Measured properties

compound	monoclinic angle β (lab-measured) [°]
CeCoGa (CeCoAl type)	102.99
Cu2Ba3Sn3Se10 (monoclinic)	94.723
Cu(H2O)4(UO2HGeO4)2(H2O)2	112.8
Ti3O5 (α (monoclinic), 298 K)	91.58
BaLaB9O16 (monoclinic, C-centred)	106.25
Co2(OH)3Br (α, botallackite type)	91.5
FeSbS (gudmundite, 298 K)	90
Ca(NH4)2P4O12(H2O)2	90.82
MgCl2(H2O)6 (bischofite)	93.73
P4O3S6 (monoclinic)	104.02
Pb3Sb2S6 (falkmanite, monoclinic)	100.83
LiAl0.05Mn0.95O2 (powder, monoclinic)	115.89